Experimental results

Cd0.95Mn0.05Se (P63mc, wurtzite) by measurement -> band gap 1.89 eV
CoAs3 (polycrystal, skutterudite, approximate, intrinsic thermal gap, hot-pressed sample, Hall coefficient vs temperature) by measurement -> band gap 0.18 eV
B0.10Ga0.90As (direct, 0.8 wt% B, diode emission, 300 K) by measurement -> band gap 1.36 eV
In0.02Ga0.98As0.26P0.74 (indirect, from Te donor-bound exciton line plus 30 meV, photoluminescence, 2 K) by measurement -> band gap 2.2 eV
Si (amorphous, hydrogenated a-Si:H) by measurement -> band gap 1.8 eV
BN (film, hexagonal, 2-5 layers thick) by measurement -> band gap 5.92 eV
Cu2O (series limit of yellow exciton, single-photon absorption, 4.2 K) by measurement -> band gap 2.17 eV
AlN (P63mc, wurtzite, direct, 300 K) by measurement -> band gap 6.24 eV
Na2In2SiS6 (monoclinic) by measurement -> band gap 3.27 eV
CrSi2 (300 K) by measurement -> band gap 0.32 eV
K2Ag2SnSe4 (monoclinic) by measurement -> band gap 1.8 eV
InP (300 K) by measurement -> band gap 1.35 eV
GaAs0.95Sb0.05 (film, photoemission, 300 K) by measurement -> band gap 1.33 eV
ZnSiAs2 (chalcopyrite, pseudodirect, lowest interband transition A) by measurement -> band gap 1.74 eV
GaPO4 (film, trigonal α, ultrathin 2D film, about 1.1 nm (one unit cell) thick, EELS) by measurement -> band gap 6.9 eV
OHNH3PbCl3 by measurement -> band gap 3.9 eV
Bi2S3 by measurement -> band gap 1.25 eV
InAs (0 K) by measurement -> band gap 0.4 eV
InAs (approximate value) by measurement -> band gap 0.35 eV
ZrO2 by measurement -> band gap 5.8 eV
AlSb (F-43m, zincblende, indirect, X valley, 300 K) by measurement -> band gap 1.62 eV
AlAs (300 K) by measurement -> band gap 2.15 eV
Rb2Te by measurement -> band gap 3.3 eV
GaInP2 (film) by measurement -> band gap 1.83 eV
C (adamantine, 300 K) by measurement -> band gap 5.6 eV
SrMg3SiN4 by measurement -> band gap 3.9 eV
ZnO (film, sputtered from MgO and ZnO targets) by measurement -> band gap 3.24 eV
CdSe (77 K) by measurement -> band gap 1.84 eV
InAs (F-43m, zincblende, 300 K) by measurement -> band gap 0.35 eV
CuAlSe2 (I-42d, chalcopyrite, 110 K) by measurement -> band gap 2.65 eV
CdS (low temperature) by measurement -> band gap 2.58 eV
Na6Cd7S10 (monoclinic, 298 K) by measurement -> band gap 2.62 eV